{"formula": "AuSn4 (298.15 K)", "source": "experimental", "standard entropy [cal/(mol K)]": 59.9}
{"formula": "Fe(OH)3 (amorphous, 298 K)", "source": "experimental", "standard entropy [cal/(mol K)]": 25.5}
{"formula": "VCl3 (AsI3 type, 298 K)", "source": "experimental", "standard entropy [cal/(mol K)]": 31.3}
{"formula": "BiI3 (AsI3 type, 298 K)", "source": "experimental", "standard entropy [cal/(mol K)]": 53.7}
{"formula": "Ru (α, 298 K)", "source": "experimental", "standard entropy [cal/(mol K)]": 6.9}
{"formula": "Mo (298.15 K)", "source": "experimental", "standard entropy [cal/(mol K)]": 6.82}
{"formula": "FeS2 (298 K)", "source": "experimental", "standard entropy [cal/(mol K)]": 12.7}
{"formula": "Ru (close-packed hexagonal)", "source": "experimental", "standard entropy [cal/(mol K)]": 6.82}
{"formula": "H3PO4 (298.16 K)", "source": "experimental", "standard entropy [cal/(mol K)]": 26.41}
{"formula": "CaWO4 (298 K)", "source": "experimental", "standard entropy [cal/(mol K)]": 30.2}
{"formula": "YCl3(H2O)6 (298.15 K)", "source": "experimental", "standard entropy [cal/(mol K)]": 92}
{"formula": "NiS (298 K)", "source": "experimental", "standard entropy [cal/(mol K)]": 12.7}